Reported measurements

- RbCl (Fm-3m, NaCl structure, 298 K): static permittivity (measured) 4.91